Experimental results

In the laboratory, TiO2 (film, at 1500 nm, indicative, varies with preparation) shows a refractive index of 2.25. In the laboratory, SiO2 (amorphous, at 589 nm, quartz amorphised by neutron irradiation, 1.5e20/cm2) shows a refractive index of 1.47. In the laboratory, GaN (at 632 nm) shows a refractive index of 2.38. According to lab measurements, NH4HSO4 (at 589 nm, anisotropic crystal) has a refractive index of 1.473.